Values from experiment

formula & method & density [g/cm³] \\
\hline
U0.96Pu0.04O2 (Fm-3m, fluorite, theoretical density) & experiment & 10.98 \\
Fe0.2Ni0.8 (Fm-3m, fcc, 298 K) & experiment & 8.65 \\
FeCl2 (hexagonal, 298 K) & experiment & 3.16 \\
UO2 (X-ray density) & experiment & 10.97 \\
Rb (293 K) & experiment & 1.52 \\
ScN (Fm-3m, NaCl type, 298 K) & experiment & 4.34 \\
BeO (theoretical density) & experiment & 3.01 \\
Mg3Si4O10(OH)2 (C2/c, talc) & experiment & 2.7 \\